Experimental results

- GaI3: heat of fusion (measured) 12.9 kJ/mol
- Sb: heat of fusion (measured) 19.96 kJ/mol
- LiBH4 (P63mc, hexagonal HT phase): heat of fusion (measured) 7.6 kJ/mol
- P2S5: heat of fusion (measured) 21 kJ/mol